Values from experiment

compound	monoclinic angle β (measured) [°]
LiInP2O7 (LiFeP2O7 type)	110.75
As2S3 (orpiment)	90.8
BaY2F8 (monoclinic)	99.7
LiFe0.9Zn0.1SO4F (monoclinic)	119.59